Laboratory data

compound	static permittivity (experimental)
MgO (Fm-3m)	9.65